Experimental results

Task: give the experimental result for Ni0.745Fe0.255 (furnace cooled, more nearly disordered, along [111], 298 K).
Answer: saturation magnetostriction 6.1 10⁻⁶

Q: What saturation magnetostriction has been measured for Fe0.81Ga0.19 (polycrystal, A2, directionally grown rod, 120 mm/h, along rod axis, medium <001> texture, no prestress)?
A: 116 10⁻⁶.

Q: What saturation magnetostriction has been measured for Mn0.85Fe2.15O4 (along [100], 77 K)?
A: -15 10⁻⁶.

Q: What saturation magnetostriction has been measured for MnFe2O4 (along [100], 298 K)?
A: -35 10⁻⁶.